Experimental results

Researchers measured Sn (α) and found that its gap (negative if inverted) is -0.41 eV. When HgTe (cubic) is measured, the gap (negative if inverted) is -0.15 eV. When HgTe (approximate) is measured, the gap (negative if inverted) is -0.3 eV. Researchers measured HgTe (semimetal, band overlap, 0 K) and found that its gap (negative if inverted) is -0.3 eV. Researchers measured HgSe (300 K) and found that its gap (negative if inverted) is -0.061 eV. When HgTe (F-43m, zincblende, direct, 0 K) is measured, the gap (negative if inverted) is -0.3 eV.